Reported measurements

By experiment, one obtains for Al2O3 (R-3c, at 900 nm, sapphire) a birefringence of 0.0079.

By experiment, one obtains for Cu(UO2)2(PO4)2(H2O)8 (at 575 nm, metatorbernite, approximate, uniaxial positive) a birefringence of 0.002.

By experiment, one obtains for CaSO4(H2O)2 (at 589 nm, gypsum, natural mineral, gamma minus alpha) a birefringence of 0.01.

Measurements on Al2O3 (at 650 nm, sapphire) yield a birefringence of 0.008.

Measurements on Pb0.98La0.02(Zr0.65Ti0.35)0.995O3 (ceramic, at 632.8 nm, effective value, poled ceramic at saturation remanence, 298 K) yield a birefringence of 0.012.

By experiment, one obtains for Na2ZrSi4O11 (vlasovite) a birefringence of 0.02.

By experiment, one obtains for ZrSiO4 (I41/amd, at 589 nm, zircon) a birefringence of 0.055.

Measurements on Al2O3 (R-3c, at 650 nm, sapphire) yield a birefringence of 0.008.

Measurements on ZnO (at 589 nm, zincite, uniaxial positive) yield a birefringence of 0.016.

Measurements on NiO (at 590 nm, antiferromagnetic rhombohedral state, single domain) yield a birefringence of 0.003.

Measurements on BaTiSi3O9 (at 589 nm, benitoite) yield a birefringence of 0.048.

By experiment, one obtains for SiO2 (at 750 nm, quartz) a birefringence of 0.00891.

By experiment, one obtains for Li2SO4 (at 589 nm) a birefringence of 0.01.

By experiment, one obtains for CaSiO3 (at 589 nm, wollastonite, gamma minus alpha, wollastonite and parawollastonite alike) a birefringence of 0.015.

By experiment, one obtains for KBe2BO3F2 (R32, at 1064 nm) a birefringence of 0.08.

Measurements on CdS (P63mc, wurtzite) yield a birefringence of 0.03.

By experiment, one obtains for LiAlSi2O6 (at 589 nm, spodumene (kunzite)) a birefringence of 0.015.

By experiment, one obtains for BaSO4 (at 589 nm, barytes) a birefringence of 0.012.

Measurements on CaFeSi2O6 (at 589 nm, hedenbergite, natural mineral, gamma minus alpha) yield a birefringence of 0.025.

By experiment, one obtains for Ca5(PO4)3F (apatite) a birefringence of 0.004.

By experiment, one obtains for FeSiO3 (Pbca, at 589 nm, orthoferrosilite (orthopyroxene)) a birefringence of 0.022.

By experiment, one obtains for CaSO4 (at 589 nm, anhydrite, greatest minus least index) a birefringence of 0.044.

Measurements on CaSiO3 (at 589 nm, wollastonite, triclinic) yield a birefringence of 0.014.

Measurements on Al2Si2O5(OH)4 (at 589 nm, meta-halloysite) yield a birefringence of 0.002.

Measurements on LiMn0.2Fe0.8PO4 (Pnma, at 589 nm, triphylite, approximate maximum birefringence) yield a birefringence of 0.007.

Measurements on Ca5(PO4)3Cl (chlorapatite) yield a birefringence of 0.001.

Measurements on Al3(PO4)2(OH)3(H2O)5 (at 589 nm, wavellite) yield a birefringence of 0.027.

Measurements on ZnO (film, approximate, positive, in the transparency region) yield a birefringence of 0.025.

Measurements on Al2SiO5 (at 589 nm, andalusite) yield a birefringence of 0.011.

Measurements on NaN3 (at 589 nm) yield a birefringence of 0.36.

By experiment, one obtains for SiO2 (at 550 nm, α-quartz) a birefringence of 0.0092.

Measurements on Al2O3 (R-3c, at 589 nm, corundum, Cr-doped (ruby), flux-grown) yield a birefringence of 0.008.